Measurements on Mn2TiO4 (α, slowly cooled) yield a density of 4.49 g/cm³.
Measurements on NiAl (polycrystal, 99.5% dense, field-sintered) yield a density of 5.88 g/cm³.
By experiment, one obtains for CaEr2S4 (Pnma, Yb3S4 type) a density of 5.18 g/cm³.
By experiment, one obtains for Te (crystalline, given as specific gravity, 291 K) a density of 6.24 g/cm³.
By experiment, one obtains for HfBe13 a density of 3.92 g/cm³.
Measurements on Zr(BH4)4 yield a density of 1.11 g/cm³.
Measurements on MnO(OH) (groutite, calculated from X-ray cell) yield a density of 4.171 g/cm³.
By experiment, one obtains for Ca2Fe2O5 a density of 3.98 g/cm³.
By experiment, one obtains for P (α white, 293 K) a density of 1.83 g/cm³.
Measurements on Cu (polycrystal, cast) yield a density of 8.9 g/cm³.
Measurements on Ce (Fm-3m, beta, fcc, 298 K) yield a density of 6.792 g/cm³.
Measurements on CaSnB2O6 (nordenskioldine) yield a density of 4.2 g/cm³.
By experiment, one obtains for Fe3B (tetragonal, theoretical density) a density of 7.3 g/cm³.
By experiment, one obtains for K2S2O8 (P1, K4_1 type) a density of 2.45 g/cm³.
By experiment, one obtains for KCl (sylvine) a density of 1.98 g/cm³.
Measurements on Ti (99.9% purity) yield a density of 4.51 g/cm³.
Measurements on BaFeO3 (perovskite type) yield a density of 6.303 g/cm³.
By experiment, one obtains for (NH4)2Mg3H4(PO4)4(H2O)8 (P-1, hannayite) a density of 2.03 g/cm³.
Measurements on ThO2 (thorianite, natural mineral) yield a density of 9.7 g/cm³.
Measurements on Bi4Ge3O12 yield a density of 7.2 g/cm³.
Measurements on FeB49 yield a density of 2.35 g/cm³.
Measurements on CaHo2Te4 (CaHo2Se4 type, rhombohedral) yield a density of 6.15 g/cm³.
Measurements on Ni3Cl2.1(OH)3.9(H2O)4 (C2/m, powder, X-ray density) yield a density of 2.67 g/cm³.
Measurements on K42Al42Si76O236(H2O)107 (zeolite W, fully hydrated zeolite) yield a density of 2.18 g/cm³.